Laboratory data

## SrEr2S4 (I-43d, Th3P4 type)
Measured results
Curie-Weiss temperature: -5 K

## Fe2GeO4
Measured results
Curie-Weiss temperature: -15 K

## CuSO4(H2O)5
Measured results
Curie-Weiss temperature: -0.6 K

## Er (polycrystal)
Measured results
Curie-Weiss temperature: 36 K

## La0.75Ca0.25MnO3 (Curie-Weiss fit at 1610 Oe)
Measured results
Curie-Weiss temperature: 175 K

## CdMn2O4 (spinel)
Measured results
Curie-Weiss temperature: -470 K

## TbH3
Measured results
Curie-Weiss temperature: -7 K

## Cs3CoCl5 (Curie-Weiss fit with temperature-independent term, 0.1 T, in the basal plane, 30 to 300 K)
Measured results
Curie-Weiss temperature: -3.3 K

## YMn2Si2
Measured results
Curie-Weiss temperature: 385 K

## Co(CN)2
Measured results
Curie-Weiss temperature: -9 K

## CaPrBaCu3O7 (polycrystal, tetragonal, Curie-Weiss fit with temperature-independent term)
Measured results
Curie-Weiss temperature: -27 K

## VCl2 (CdI2 type)
Measured results
Curie-Weiss temperature: -437 K

## Gd3(SiON3)O (approximate value)
Measured results
Curie-Weiss temperature: -7 K

## MnCr2S3Se (Fd-3m, spinel)
Measured results
Curie-Weiss temperature: 12 K

## Gd3Rh2 (high-temperature phase, unannealed)
Measured results
Curie-Weiss temperature: 73 K

## LiMn2O4 (spinel, Curie-Weiss fit over 400-500 K, 400 to 500 K)
Measured results
Curie-Weiss temperature: -300 K

## LiMnF5
Measured results
Curie-Weiss temperature: -10 K

## La0.8Mg0.2MnO3 (Curie-Weiss fit to high-temperature susceptibility, phase-separated state)
Measured results
Curie-Weiss temperature: 150 K

## PrNi2 (Fd-3m, C15)
Measured results
Curie-Weiss temperature: 4 K

## K2CuF4 (K2NiF4 type, along a)
Measured results
Curie-Weiss temperature: 18 K

## CuCrTiS4 (Fd-3m, spinel)
Measured results
Curie-Weiss temperature: 0 K

## NiCl2(H2O)6 (Curie-Weiss fit 13.8-20.4 K, along a|| (10.5 deg from a in ac plane))
Measured results
Curie-Weiss temperature: -7.5 K

## Sc2FeRu2Rh3B2 (fit 500-800 K)
Measured results
Curie-Weiss temperature: 375 K

## (Ni0.94Fe0.06)79P13B8 (amorphous, from high-temperature susceptibility, corrected for Ni79P13B8 matrix)
Measured results
Curie-Weiss temperature: 121 K